{"formula": "Bi3ErTi3O12 (film, bismuth-layered perovskite, at 1 MHz, diffuse transition)", "source": "lab-measured", "ferroelectric Curie temperature [°C]": 335}
{"formula": "PbTiO3 (film, epitaxial (111) film on sapphire)", "source": "lab-measured", "ferroelectric Curie temperature [°C]": 490}
{"formula": "BaTiO3 (perovskite, approximate, cubic to tetragonal transition on cooling)", "source": "lab-measured", "ferroelectric Curie temperature [°C]": 135}
{"formula": "LiNbO3 (R3c, near-stoichiometric composition)", "source": "lab-measured", "ferroelectric Curie temperature [°C]": 1206}
{"formula": "Ba4Bi2Ti4Nb6O30", "source": "lab-measured", "ferroelectric Curie temperature [°C]": -31}
{"formula": "Pb3MgNb2O9 (cubic perovskite, relaxor, approximate)", "source": "lab-measured", "ferroelectric Curie temperature [°C]": -11}
{"formula": "PbTiO3 (tetragonal, cubic to tetragonal)", "source": "lab-measured", "ferroelectric Curie temperature [°C]": 490}
{"formula": "Pb3MgNb2O9 (relaxor, broad transition, average from low-frequency permittivity maximum)", "source": "lab-measured", "ferroelectric Curie temperature [°C]": -8}
{"formula": "La2Ti2O7 (perovskite layer structure)", "source": "lab-measured", "ferroelectric Curie temperature [°C]": 1500}
{"formula": "Bi4Ti3O12 (ferroelectric monoclinic)", "source": "lab-measured", "ferroelectric Curie temperature [°C]": 675}
{"formula": "PbZr0.5Ti0.5O3", "source": "lab-measured", "ferroelectric Curie temperature [°C]": 350}
{"formula": "BaTiO3 (tetragonal, cubic-tetragonal transition, first-order)", "source": "lab-measured", "ferroelectric Curie temperature [°C]": 134}
{"formula": "Tl2Cd2(SO4)3 (cubic phase I to monoclinic phase II)", "source": "lab-measured", "ferroelectric Curie temperature [°C]": -143}
{"formula": "BaTiO3 (ceramic, [001]-textured ceramic)", "source": "lab-measured", "ferroelectric Curie temperature [°C]": 132}
{"formula": "Pb0.988(Ti0.48Zr0.52)0.976Nb0.024O3 (ceramic)", "source": "lab-measured", "ferroelectric Curie temperature [°C]": 365}
{"formula": "(LiNbO3)0.226(BaNb2O6)0.774 (TPTB (tungsten bronze type))", "source": "lab-measured", "ferroelectric Curie temperature [°C]": 612}
{"formula": "KNbO3 (perovskite, cubic to tetragonal transition, approximate)", "source": "lab-measured", "ferroelectric Curie temperature [°C]": 418}
{"formula": "Pb0.7Ba0.3Nb2O6 (ceramic)", "source": "lab-measured", "ferroelectric Curie temperature [°C]": 345}
{"formula": "RbTiOPO4 (top part of boule grown from Rb6P4O13 flux, slightly Rb-deficient)", "source": "lab-measured", "ferroelectric Curie temperature [°C]": 782}
{"formula": "BaBi2Ta2O9 (layer-structure oxide, ferroelectricity marked uncertain)", "source": "lab-measured", "ferroelectric Curie temperature [°C]": 110}
{"formula": "PbMg0.3Nb0.6Ti0.1O3 (ceramic, perovskite, relaxor, from permittivity maximum)", "source": "lab-measured", "ferroelectric Curie temperature [°C]": 60}
{"formula": "Fe3B7O13I (boracite)", "source": "lab-measured", "ferroelectric Curie temperature [°C]": 72}
{"formula": "Pb0.8Sn0.2Ti0.95Mn0.05O3 (ceramic, tetragonal perovskite, approximate, nominal composition)", "source": "lab-measured", "ferroelectric Curie temperature [°C]": 470}
{"formula": "BaTiO3 (ceramic, 0.5 wt% Ho additive)", "source": "lab-measured", "ferroelectric Curie temperature [°C]": 126}
{"formula": "Ba5LaTi3Nb7O30", "source": "lab-measured", "ferroelectric Curie temperature [°C]": -55}
{"formula": "BiFeO3 (R3c, powder, alpha-beta transition)", "source": "lab-measured", "ferroelectric Curie temperature [°C]": 820}
{"formula": "LiTaO3 (stoichiometric end of reported composition range)", "source": "lab-measured", "ferroelectric Curie temperature [°C]": 692}
{"formula": "Sr0.48Ba0.52Nb2O6", "source": "lab-measured", "ferroelectric Curie temperature [°C]": 105}
{"formula": "Pb2Bi4Ti5O18 (ceramic, co-precipitation, 95% dense)", "source": "lab-measured", "ferroelectric Curie temperature [°C]": 309}
{"formula": "BaTiO3 (tetragonal to cubic transition)", "source": "lab-measured", "ferroelectric Curie temperature [°C]": 120}
{"formula": "KNbO3 (cubic-tetragonal transition)", "source": "lab-measured", "ferroelectric Curie temperature [°C]": 410}
{"formula": "Bi0.62Pb0.38Mg0.31Ti0.69O3 (ceramic, sintered at 1050 C)", "source": "lab-measured", "ferroelectric Curie temperature [°C]": 389.2}